{"formula": "Rb (Debye fit near T = 0.3 theta, calorimetric)", "source": "measured", "Debye temperature [K]": 60}
{"formula": "Cu (fitted to heat capacity near half the Dulong-Petit value, calorimetric)", "source": "measured", "Debye temperature [K]": 315}
{"formula": "Gd (calorimetric, 293 K)", "source": "measured", "Debye temperature [K]": 150}
{"formula": "As (for T near half the Debye temperature, calorimetric)", "source": "measured", "Debye temperature [K]": 275}
{"formula": "Gd3Ga5O12 (Ia-3d, garnet, from measured elastic constants, elastic)", "source": "measured", "Debye temperature [K]": 512}
{"formula": "Be (Debye fit near T = 0.3 theta, calorimetric)", "source": "measured", "Debye temperature [K]": 940}
{"formula": "KCl (from elastic wave velocities, elastic)", "source": "measured", "Debye temperature [K]": 227}
{"formula": "Mg", "source": "measured", "Debye temperature [K]": 400}
{"formula": "CsI (Pm-3m, CsCl structure, from Debye-Waller factors, diffraction, 298 K)", "source": "measured", "Debye temperature [K]": 108}
{"formula": "Ne (solid, from low-temperature heat capacity, calorimetric)", "source": "measured", "Debye temperature [K]": 75}
{"formula": "Mn", "source": "measured", "Debye temperature [K]": 368}
{"formula": "Ag (from Debye function at the stated temperature, calorimetric, 74.56 K)", "source": "measured", "Debye temperature [K]": 217}
{"formula": "LaNi4Cu (polycrystal, calorimetric)", "source": "measured", "Debye temperature [K]": 337}
{"formula": "Zn3As2 (tetragonal, 120 K)", "source": "measured", "Debye temperature [K]": 275}
{"formula": "KCl (high-temperature harmonic value, from entropy corrected to fixed volume, calorimetric)", "source": "measured", "Debye temperature [K]": 232}
{"formula": "Re (hcp)", "source": "measured", "Debye temperature [K]": 430}
{"formula": "Ga (orthorhombic, from specific heat between θ/2 and θ, calorimetric)", "source": "measured", "Debye temperature [K]": 240}
{"formula": "NaF (Fm-3m, NaCl structure, near 0 K, elastic, 0 K)", "source": "measured", "Debye temperature [K]": 492}
{"formula": "As", "source": "measured", "Debye temperature [K]": 280}
{"formula": "Se", "source": "measured", "Debye temperature [K]": 150}
{"formula": "K (calorimetric)", "source": "measured", "Debye temperature [K]": 89}
{"formula": "TiO2 (P42/mnm, rutile, Hill average of single-crystal elastic constants, elastic, 298 K)", "source": "measured", "Debye temperature [K]": 778}
{"formula": "Sn (Fd-3m, α, 100 K)", "source": "measured", "Debye temperature [K]": 220}
{"formula": "MgO (periclase)", "source": "measured", "Debye temperature [K]": 946}
{"formula": "PbTe (Fm-3m, rock salt)", "source": "measured", "Debye temperature [K]": 180}
{"formula": "Ge (Fd-3m, diamond, low-temperature limit, calorimetric)", "source": "measured", "Debye temperature [K]": 363}
{"formula": "RbCl (from low-temperature T^3 heat capacity, calorimetric)", "source": "measured", "Debye temperature [K]": 165}
{"formula": "CsF (Fm-3m, NaCl structure, from measured elastic constants, elastic)", "source": "measured", "Debye temperature [K]": 157}
{"formula": "V (fit where Cv is about half the Dulong-Petit value, calorimetric)", "source": "measured", "Debye temperature [K]": 390}
{"formula": "EuOs4Sb12 (Im-3, filled skutterudite, fitted together with an Einstein mode, calorimetric)", "source": "measured", "Debye temperature [K]": 304}
{"formula": "Se (from heat capacity at T near half the Debye temperature, calorimetric)", "source": "measured", "Debye temperature [K]": 150}
{"formula": "Cu (diffraction)", "source": "measured", "Debye temperature [K]": 322}